The forbidden gap is 0.72 eV for Cu3YTe3 and 0 eV for YPd2B2C.